Laboratory data

composition	Debye temperature (lab-measured) [K]
Ti	421
RbI (Fm-3m, rock salt, Hill average of measured single-crystal constants, elastic, 300 K)	107.6
Cl (solid, at T about half the Debye temperature, calorimetric)	115
Co (moderate-temperature value)	385
Ag (bulk value)	225
CdF2 (Fm-3m, fluorite, Hill average of single-crystal constants, elastic, 295 K)	321.9
Mg (fit to specific heat at temperatures near the Debye temperature, calorimetric)	330
H (parahydrogen, measured at about half the Debye temperature)	115
Ba (Im-3m, bcc, low-temperature value)	110
Tl (fit of Debye model to heat capacity, calorimetric)	96
Hg2Pt (tetragonal, from two-phase Hg63Pt37 sample)	167
FeS2 (determined at T about half the Debye temperature, calorimetric)	630
Bi2Sr2CaCu2O8 (ceramic, low-temperature limit; oxygen content 8+x, calorimetric)	250
Li (Debye fit where cv is half the Dulong-Petit value, calorimetric)	400
V2.5Si (calorimetric)	362
Cs (from data between one third of the Debye temperature and the Debye temperature, resistivity)	37